## Tl (Im-3m, β, 535 K)
Experimental results
unit cell: a = 3.88 Å

## Nd (α, 293 K)
Experimental results
unit cell: a = 3.66 Å

## K2Nb1.88Ti0.10Zr0.02Si4O13.88F0.12 (P4bm, rippite)
Experimental results
unit cell: a = 8.74 Å, c = 8.13 Å

## KBH4 (Fm-3m, cubic Fm-3m, above 197 K)
Experimental results
unit cell: a = 6.73 Å

## Mg6Si4O10(OH)8 (orthochrysotile 2Orc1)
Experimental results
unit cell: a = 5.34 Å, b = 9.2 Å, c = 14.63 Å

## YbC2 (I4/mmm, CaC2 type, along c)
Experimental results
unit cell: c = 6.11 Å

## Ti2NiH (Fd-3m, Ti2Ni type, 298 K)
Experimental results
unit cell: a = 11.6 Å

## Ca2MgAl2(SiO4)(Si2O7)(OH)2(H2O) (pumpellyite-(Mg))
Experimental results
unit cell: a = 8.81 Å, b = 5.89 Å, c = 19.12 Å

## BiFeO3 (film, triclinic, pseudocubic cell, strained epitaxial film on (130) SrTiO3)
Experimental results
unit cell: a = 3.93 Å, b = 4.04 Å, c = 3.91 Å

## Hg3S2Cl2 (γ, orthorhombic)
Experimental results
unit cell: c = 9.33 Å

## K0.86ZrS2 (powder, Iab)
Experimental results
unit cell: a = 3.67 Å, c = 67.9 Å

## PbCO3 (cerussite, aragonite type)
Experimental results
unit cell: a = 6.15 Å, b = 8.44 Å, c = 5.2 Å

## FeO (Fm-3m, NaCl type (B1), 299 K)
Experimental results
unit cell: a = 4.29 Å

## Ni(OH)2 (P-3m1, theophrastite)
Experimental results
unit cell: a = 3.13 Å, c = 4.61 Å

## Tb3Co11B4 (P6/mmm, Ce3Co11B4 type, 298 K)
Experimental results
unit cell: a = 5.06 Å

## Be3N2 (cubic D5 type)
Experimental results
unit cell: a = 8.15 Å

## Xe (Fm-3m, fcc)
Experimental results
unit cell: a = 6.2 Å

## SnBi6Te10 (trigonal, along c)
Experimental results
unit cell: c = 102.47 Å

## MnNiSi
Experimental results
unit cell: a = 5.91 Å, b = 3.62 Å, c = 6.92 Å

## Tl0.267Rb0.267Fe2Se2 (I4/mmm, powder, I4/mmm 122 phase, minority phase in phase-separated crystals, along a, 300 K)
Experimental results
unit cell: a = 3.84 Å

## NaGd3GeS7 (hexagonal)
Experimental results
unit cell: a = 9.86 Å, c = 5.8 Å

## CsC60 (Fm-3m, NaCl type, 473 K)
Experimental results
unit cell: a = 14.12 Å

## K0.76Na0.18Al0.96Si3.05O8 (I4/m, polycrystal, hollandite (liebermannite), recovered from high pressure, in multiphase aggregate)
Experimental results
unit cell: a = 9.31 Å, c = 2.73 Å

## NiBr2(H2O)6 (CoCl2·6H2O type, monoclinic)
Experimental results
unit cell: a = 11.63 Å, b = 7.18 Å, c = 6.83 Å

## BeO (hP4)
Experimental results
unit cell: a = 2.7 Å

## NiVO3 (triclinic distorted ilmenite, 298 K)
Experimental results
unit cell: a = 4.93 Å, b = 5.38 Å, c = 4.9 Å

## SrWO4 (I41/a, H0_4 type)
Experimental results
unit cell: a = 5.41 Å, c = 11.92 Å

## Fe2C (hcp)
Experimental results
unit cell: a = 2.75 Å, c = 4.35 Å

## AuSn4 (D1c)
Experimental results
unit cell: b = 6.47 Å

## Fe2NiGa (Fm-3m, L2_1)
Experimental results
unit cell: a = 5.78 Å

## YbCr3S6 (orthorhombic)
Experimental results
unit cell: a = 12.65 Å, b = 10.82 Å, c = 10.4 Å

## Tl2KMoF6 (Fm-3m, powder, elpasolite)
Experimental results
unit cell: a = 8.98 Å